Experimental results

compound, source, refractive index
"Zr (film, about 630 nm implied by the tabulated k and absorptivity)", measured, 2.13
"NaHSO3 (at 589 nm, 298 K)", measured, 1.526
ZnSe (at 490 nm), measured, 2.8
Si (amorphous), measured, 3.32
"SiC (at 589 nm, in the basal plane)", measured, 2.648
GaAs (at 633 nm), measured, 3.83
ZnSe (at 10600 nm), measured, 2.392
"LiFe0.58Mn0.42PO4 (at 589 nm, triphylite, middle principal value)", measured, 1.688